Measured properties

- Si (electron trap, for Fe-P-H complex): defect level below the conduction band (experimental) 0.152 eV
- InP (electron trap, n-type, LEC-grown, after rapid thermal annealing, for P vacancy): defect level below the conduction band (experimental) 0.35 eV
- C (Fd-3m, diamond, donor, for nitrogen aggregates, 300 K): defect level below the conduction band (experimental) 4 eV
- Ge (for Cu): defect level below the conduction band (experimental) 0.26 eV